Laboratory data

When SiC (film, polycrystalline LPCVD film, boron-doped, source gas B/Si 0.02) is measured, the Young's modulus is 600 GPa. When Ni2Ti4O (reaction phase in brazed joint) is measured, the Young's modulus is 261.9 GPa. When KAlSi2O6 (ceramic, leucite, 93% dense, crystallised from geopolymer) is measured, the Young's modulus is 65 GPa. When Cu0.53Ni0.47 (nominal 55Cu-45Ni by weight) is measured, the Young's modulus is 165 GPa. When Na (bcc) is measured, the Young's modulus is 6.8 GPa. When Be (polycrystal) is measured, the Young's modulus is 308 GPa. Researchers measured Ti0.919Mo0.081 (polycrystal, β (bcc), annealed, Ti-15Mo by mass%) and found that its Young's modulus is 78 GPa. When Mo (fibre or wire) is measured, the Young's modulus is 329 GPa.